| composition | optical gap [eV], experimental |
|---|---|
| As2Se3 (crystalline phase, absorption edge, optical absorption) | 1.8 |
| SiC (P63mc, 6H, exciton energy gap, low temperature) | 3.0 |
| Si0.956H0.044 (film, E04 (energy where absorption is 10^4 cm-1), hydrogenated microcrystalline film, grains about 6 nm, optical transmission, 298 K) | 2.0 |
| BiOI (powder, pristine nanosheet powder, diffuse reflectance) | 1.8 |
| InSb (approximate; linear fit extrapolated to 0 K, optical absorption, 0 K) | 0.2 |
| ZnSe (film, direct, sputtered film 351 nm thick, Tauc plot, 298 K) | 2.6 |